Researchers measured Tb (298.15 K) and found that its standard entropy is 74 J/(mol K). When Ca3(PO4)2 (β, 298 K) is measured, the standard entropy is 236 J/(mol K). Researchers measured La2S3 (298 K) and found that its standard entropy is 165 J/(mol K). Researchers measured TiO (α, 298 K) and found that its standard entropy is 35 J/(mol K). Researchers measured As2Te3 (298.15 K) and found that its standard entropy is 226 J/(mol K). When Ca3Al2Si3O12 (grossular, 298 K) is measured, the standard entropy is 260 J/(mol K). Researchers measured CaSe (298 K) and found that its standard entropy is 69 J/(mol K). When I2 (298 K) is measured, the standard entropy is 117 J/(mol K). When KO2 (tetragonal) is measured, the standard entropy is 117 J/(mol K). When As (rhombohedral, 298 K) is measured, the standard entropy is 35 J/(mol K). Researchers measured PbMoO4 (wulfenite, 298.15 K) and found that its standard entropy is 166 J/(mol K). When Sr (298.15 K) is measured, the standard entropy is 56 J/(mol K).